Experimental results

- Y2Co17 (R-3m, Th2Zn17 type): resistivity (measured) 50 μΩ cm
- Ta (bulk): resistivity (measured) 12 μΩ cm
- Co (conductivity, rounded to one figure): resistivity (measured) 5 μΩ cm
- Cu0.994Pd0.006 (300 K): resistivity (measured) 2.3 μΩ cm
- PdSi (film, uniform layer, from sheet resistance): resistivity (measured) 18 μΩ cm
- Y (P63/mmc, hcp, 673 K): resistivity (measured) 134 μΩ cm
- Y (hexagonal): resistivity (measured) 53 μΩ cm
- Ag0.6Pd0.4 (293 K): resistivity (measured) 21 μΩ cm
- FeNb4Se8 (layered crystal, 298 K): resistivity (measured) 290 μΩ cm
- Al (hard-rolled conductor material): resistivity (measured) 3 μΩ cm
- Fe3O4 (magnetite, near-metallic state above Verwey temperature): resistivity (measured) 4000 μΩ cm
- Cu (Fm-3m, fcc, electrical conductivity, 300 K): resistivity (measured) 1.7 μΩ cm